Laboratory data

## Ag0.98Mn0.02 (approximate, 295 K)
Measured results
resistivity: 6 μΩ cm

## TiN (cubic)
Measured results
resistivity: 22 μΩ cm

## K (residual resistivity subtracted, 200 K)
Measured results
resistivity: 4.3 μΩ cm

## PuRh2 (Fd-3m, MgCu2 type, 300 K)
Measured results
resistivity: 117 μΩ cm

## W (residual resistivity subtracted, 100 K)
Measured results
resistivity: 0.92 μΩ cm

## Mo (bcc, 998 K)
Measured results
resistivity: 23.9 μΩ cm

## AgMg3 (298 K)
Measured results
resistivity: 16.2 μΩ cm

## K (293 K)
Measured results
resistivity: 6.92 μΩ cm